Experiments find that RbH (fcc) has a unit cell of a = 6.037 Å.
Experiment gives Rh2NiSn (Fm-3m, L2_1 Heusler, 293 K) a unit cell of a = 6.136 Å.
Experiments find that Mn2SiS4 (orthorhombic) has a unit cell of b = 7.429 Å.
Experiments find that CaC2 (I4/mmm, C11, CaC2 type, form stable below 480 C) has a unit cell of a = 3.87 Å, c = 6.37 Å.
Experiment gives Y2Fe17C2.2 (P63/mmc, Th2Ni17 type) a unit cell of a = 8.66 Å, c = 8.4 Å.
Experiments find that Hf2TlC (MAX phase) has a unit cell of a = 3.32 Å, c = 14.62 Å.
Experiments find that Gd2(SO4)3(H2O)8 (monoclinic) has a unit cell of a = 18.303 Å, b = 6.74 Å, c = 13.539 Å.
Experiment gives ErNiB4 (I4/mmm, 298 K) a unit cell of a = 7.505 Å, c = 8.496 Å.
Experiment gives TmCo3B2 (P6/mmm, 298 K) a unit cell of a = 4.991 Å.
Experiment gives VO(SO4)(H2O)5 (minasragrite) a unit cell of a = 6.976 Å, b = 9.716 Å, c = 12.902 Å.
Experiments find that TmGeAl (DyGeAl type) has a unit cell of a = 4.02 Å, b = 10.33 Å.
Experiment gives ZrGe2 (orthorhombic, ZrSi2 type) a unit cell of a = 3.8 Å, b = 15.01 Å, c = 3.76 Å.